compound, source, Néel temperature [K]
"Dy2O2Bi (I4/mmm, polycrystal, ThCr2Si2 type, lower of two transitions, TN1, Dy2O2 layer ordering)", experimental, 10.8
NiPS3, experimental, 160